Dimagnesium nickel tetrahydride ($E_g$ = 1.68 eV) is a semiconductor.

LaNi₂ is a metal ($E_g$ = 0 eV).